Laboratory data

As measured, BiCrO3 (perovskite) is found to have a unit cell of a = 3.9 Å, b = 3.87 Å, c = 3.9 Å. SrNi2V2O8 (I41cd) was studied experimentally, and its unit cell equals a = 12.162 Å, c = 8.325 Å. As measured, Ga3Ho (P63/mmc, δ, β-PuAl3 type) is found to have a unit cell of c = 14.061 Å. As measured, NaBePO4 (beryllonite) is found to have a unit cell of a = 8.15 Å. As measured, SrLi2Al4(PO4)4(OH)4 (palermoite) is found to have a unit cell of a = 11.556 Å, b = 15.847 Å, c = 7.315 Å. As measured, CsClO4 (cubic) is found to have a unit cell of a = 7.976 Å. Cu2MnSnSe4 (tetragonal) was studied experimentally, and its unit cell equals c = 11.365 Å. Mg3As2 (Ia-3, D5_3 (bixbyite type)) was studied experimentally, and its unit cell equals a = 12.33 Å. As measured, LaI2 (I4/mmm, MoSi2 type) is found to have a unit cell of a = 3.922 Å, c = 13.97 Å. As measured, GdFe10.4W0.8Mo0.8 (I4/mmm, ThMn12 type) is found to have a unit cell of a = 8.561 Å, c = 4.78 Å. CuInSe2 (zincblende, high-temperature phase) was studied experimentally, and its unit cell equals a = 5.8 Å. As measured, Na2GeS3 (monoclinic) is found to have a unit cell of a = 6.97 Å. GaAs (cubic cell) was studied experimentally, and its unit cell equals a = 5.6 Å. AlBeSiO4(OH) (euclase, monoclinic) was studied experimentally, and its unit cell equals a = 4.763 Å, b = 14.29 Å, c = 4.618 Å. PuO2 (Fm-3m, fluorite, 298 K) was studied experimentally, and its unit cell equals a = 5.398 Å. As measured, AlCu2Mn (Fm-3m, L2_1 Heusler) is found to have a unit cell of a = 5.937 Å. As measured, FeCO3 (R-3c, siderite) is found to have a unit cell of a = 4.692 Å, c = 15.38 Å. As measured, MnAu2 (I4/mmm, MoSi2 type) is found to have a unit cell of a = 3.37 Å, c = 8.78 Å. As measured, HoAlO3 (P63/mmc, (1,0)-type) is found to have a unit cell of a = 3.67 Å, c = 10.51 Å. As measured, FeP2 (orthorhombic) is found to have a unit cell of b = 5.654 Å, c = 2.719 Å. Mo (Im-3m, bcc, high-purity compact metal) was studied experimentally, and its unit cell equals a = 3.147 Å. As measured, In2Mo6Se6 (P63/m) is found to have a unit cell of a = 8.881 Å. As measured, Rb6Mo24Se26 (R-3) is found to have a unit cell of a = 9.444 Å, c = 51.81 Å. Co (Fm-3m, fcc (α), 297 K) was studied experimentally, and its unit cell equals a = 3.545 Å. As measured, KNiF3 (E2_1 (perovskite type), listed as cubic) is found to have a unit cell of a = 4.013 Å. As measured, Na3.40Eu2.60InP4 (hexagonal, 200 K) is found to have a unit cell of a = 9.496 Å, c = 7.351 Å. CaSi2 (I41/amd, α-ThSi2 type, high-pressure high-temperature synthesised form) was studied experimentally, and its unit cell equals a = 4.283 Å, c = 13.52 Å. NaSmGeO4 (A type, orthorhombic, Pbn2_1 setting) was studied experimentally, and its unit cell equals a = 5.27 Å, b = 11.7 Å, c = 6.5 Å. MgRh0.5Fe1.5O4 (Fd-3m, polycrystal, spinel) was studied experimentally, and its unit cell equals a = 8.408 Å. As measured, K4Pt2(P2O5H2)4Br(H2O)3 (P4/mbm) is found to have a unit cell of a = 13.236 Å, c = 8.191 Å. (Ca4.30Ce5.70)(SiO4)6(F1.0(OH)1.0) (apatite, monoclinic, unique axis c) was studied experimentally, and its unit cell equals a = 9.58 Å, b = 9.59 Å, c = 6.98 Å. NaCuO2 (diamagnetic phase) was studied experimentally, and its unit cell equals a = 6.358 Å, b = 2.75 Å, c = 6.059 Å.